Values from experiment

- Fe2F5(H2O)7 (Fe3+ second of two fitted sites, for Fe, 298 K): quadrupole splitting (lab-measured) 0.817 mm/s
- AlFeF5(H2O)7 (for Fe, 293 K): quadrupole splitting (lab-measured) 3.27 mm/s
- FeCl3(H2O)6 (for Fe, 298 K): quadrupole splitting (lab-measured) 0.83 mm/s
- KFe3AlSi3O10(OH)2 (annite, octahedral Fe2+, for Fe, 77 K): quadrupole splitting (lab-measured) 2.88 mm/s
- Na3Fe(CN)5NH3(H2O) (for Fe, 146 K): quadrupole splitting (lab-measured) 0.663 mm/s
- Cu2SnTe3 (for Te, 130 K): quadrupole splitting (lab-measured) 4.47 mm/s
- FePSe3 (rhombohedral, for Fe, 298 K): quadrupole splitting (lab-measured) 1.45 mm/s
- KRuO4 (half e2qQ of the excited state, for Ru, 4.2 K): quadrupole splitting (lab-measured) 0.37 mm/s
- Ca0.5La0.5FeO2.744 (powder, perovskite, octahedral Fe3+, S=5/2, magnetically split, negative sign, for Fe): quadrupole splitting (lab-measured) 0.095 mm/s
- Ca1.2Ce0.5La0.2Al1.7Fe1.2Si3O12(OH) (epidote, Fe2+, area fraction 0.09, for Fe, 298 K): quadrupole splitting (lab-measured) 1.9 mm/s
- Gd2Fe14B (4c site, for Fe, 298 K): quadrupole splitting (lab-measured) 0.28 mm/s
- Li7Sn2 (4i site, for Sn, 298 K): quadrupole splitting (lab-measured) 0.4 mm/s
- Nd5Fe2B6 (Fe 6c site, for Fe, 5 K): quadrupole splitting (lab-measured) 0.72 mm/s
- Fe2O3 (α, for Fe, 296 K): quadrupole splitting (lab-measured) 0.42 mm/s
- HoNiSn (orthorhombic, Sn on the Sn site, for Sn, 298 K): quadrupole splitting (lab-measured) 0.72 mm/s
- Pr2Fe14B (16k1 site, for Fe, 298 K): quadrupole splitting (lab-measured) 0.13 mm/s